In the laboratory, TlCl (Pm-3m, CsCl structure, 4.2 K) shows a zone-centre LO phonon of 22 meV.
According to lab measurements, ZnO (film, LO replica spacing, Li-doped, 4.2 K) has a zone-centre LO phonon of 72 meV.
In the laboratory, Al0.3Ga0.7As (AlAs-like mode) shows a zone-centre LO phonon of 47 meV.
In the laboratory, GaP shows a zone-centre LO phonon of 51 meV.
According to lab measurements, GaAs has a zone-centre LO phonon of 35 meV.
In the laboratory, Ga0.47Al0.53As (AlAs-like mode, 300 K) shows a zone-centre LO phonon of 48 meV.